Ce | experimental | density 6.743 g/cm³
RbCl (Fm-3m, NaCl type) | experimental | density 2.76 g/cm³
Cu (mean of various sources) | experimental | density 8.9 g/cm³
NbC (Fm-3m, NaCl type, theoretical density) | experimental | density 7.785 g/cm³
Pb (polycrystal, rolled chemical lead, 99.90+% Pb) | experimental | density 11.34 g/cm³
Mg(NH4)(PO4)(H2O)6 (Pmn21, struvite, measured specific gravity) | experimental | density 1.711 g/cm³
U3Si2 (P4/mbm, D5a type) | experimental | density 12.1 g/cm³
(NH2OH)2H2GeF6(H2O)2 (monoclinic) | experimental | density 2.229 g/cm³
Pt0.9365Ni0.0635 (polycrystal) | experimental | density 20.8 g/cm³
Cs4Th(SO4)4(H2O) | experimental | density 3.895 g/cm³
Pd (fcc) | experimental | density 11.9 g/cm³
Rb | experimental | density 1.63 g/cm³
SiO2 (P42/mnm, stishovite, quenched, zero pressure) | experimental | density 4.29 g/cm³
(ZrO2)0.97(Y2O3)0.03 (ceramic, sintered, 3 mol% Y2O3, 298 K) | experimental | density 6 g/cm³
RbCdBr3 (Pnma, NH4CdCl3 type) | experimental | density 4.68 g/cm³
Na3PO4(H2O)12 (trigonal, 293 K) | experimental | density 1.62 g/cm³
Ti3GeC2 (312 MAX phase, theoretical density from lattice parameters) | experimental | density 5.55 g/cm³
CdSO4(H2O) (monoclinic) | experimental | density 3.79 g/cm³
Cu(NH3)6Cl2 (P4/mmm) | experimental | density 1.48 g/cm³
Ag5SbS4 (Cmc21, stephanite) | experimental | density 6.25 g/cm³
NiSb (breithauptite) | experimental | density 8.23 g/cm³
Ru2Si3 (tetragonal, 300 K) | experimental | density 6.96 g/cm³
Mo (polycrystal, wire or filament) | experimental | density 10.2 g/cm³
SrHgGeSe4 (orthorhombic, calculated from the unit cell, 153 K) | experimental | density 5.814 g/cm³
Hg3S2Cl2 (α (corderoite), body-centred cubic, directly measured) | experimental | density 6.895 g/cm³
BaHPO4 (orthorhombic) | experimental | density 4.17 g/cm³
NiS2 (Pa-3, pyrite) | experimental | density 4.46 g/cm³
NiS (γ) | experimental | density 5.36 g/cm³
Cu2Se (294 K) | experimental | density 6.84 g/cm³
Si (Si24) | experimental | density 2.163 g/cm³
Bi0.85Yb0.15FeO3 (ceramic, rhombohedral perovskite, X-ray density, nominal composition) | experimental | density 8.24 g/cm³
Er (hexagonal) | experimental | density 9.05 g/cm³